Experimental results

Researchers measured Nb3Sn0.2Ga0.8 (Pm-3n, Cr3Si type) and found that its superconducting temperature is 13 K.

When WC (fcc) is measured, the superconducting temperature is 10 K.

Researchers measured Hg (β) and found that its superconducting temperature is 3.9 K.

Researchers measured CuS and found that its superconducting temperature is 1.6 K.

When Tc0.50W0.50 is measured, the superconducting temperature is 7.5 K.

When YBa2Cu3O7 (onset, zero field, melt-textured bulk) is measured, the superconducting temperature is 93 K.

When Nb0.98O0.02 (oxygen in solid solution) is measured, the superconducting temperature is 7.3 K.

Researchers measured Re (zero field) and found that its superconducting temperature is 1.7 K.

Researchers measured La0.8Sm0.2O0.5F0.5BiS2 (polycrystal, approximate value) and found that its superconducting temperature is 3 K.

Researchers measured C0.1Si0.9V3 and found that its superconducting temperature is 16 K.

When TlMo6Se8 (PbMo6S8 type) is measured, the superconducting temperature is 12 K.

When YBa2Cu3O7 (Pmmm, Y123, oxygen content 7-δ) is measured, the superconducting temperature is 90 K.